Laboratory data

Si (acceptor, ground state, for B) by measurement -> defect level above the valence band 46 meV
Ge (acceptor, for Cu) by measurement -> defect level above the valence band 43 meV
GaAs (deep double donor, 2+/+ transition, for EL2 (As antisite)) by measurement -> defect level above the valence band 520 meV
Ge (acceptor, ionisation energy, for Ga) by measurement -> defect level above the valence band 11 meV
SiC (P63mc, 4H, acceptor, shallowest site, for Al) by measurement -> defect level above the valence band 200 meV
ZnO (film, acceptor, P-implanted, annealed at 1000 C, from thermal quenching of acceptor peak, for P) by measurement -> defect level above the valence band 125 meV
Ge (acceptor, ionization energy, for Tl) by measurement -> defect level above the valence band 13 meV
CuInSe2 (film, acceptor, Cu-rich film, for Cu on In antisite) by measurement -> defect level above the valence band 83 meV
Si (acceptor, for Al) by measurement -> defect level above the valence band 68 meV
CdTe (acceptor, As on Te site, for As) by measurement -> defect level above the valence band 92 meV
GaP (for Fe) by measurement -> defect level above the valence band 750 meV
GaAs (acceptor, Ga site, for Mg) by measurement -> defect level above the valence band 30 meV